Researchers measured Al2SiO5 (P-1, kyanite, mean over six-coordinated Al2 site, for Al-O) and found that its bond length is 1.9 Å. Researchers measured AlN (cubic, for Al-N, 300 K) and found that its bond length is 1.9 Å. Researchers measured CuPbAsS3 (Pmn21, seligmannite, shortest As-S distance, for As-S) and found that its bond length is 2.3 Å. Researchers measured NaO3 (for O-O) and found that its bond length is 1.4 Å. Researchers measured PtI3 (mean, Pt(II) site, for Pt-I) and found that its bond length is 2.6 Å. When V4O7 (Magnéli, triclinic metallic phase, V2-V4 sites, metallic phase, for V-V, 298 K) is measured, the bond length is 2.9 Å. When PbTe (Fm-3m, NaCl type, for Pb-Te) is measured, the bond length is 3.2 Å.